Measured properties

| composition | optical gap [eV], experimental |
|---|---|
| Si0.891H0.109 (amorphous, film, a-Si:H, 10.9 at.% H, sputtered at 600 W, PPES) | 1.4 |
| Cr2O3 | 3.5 |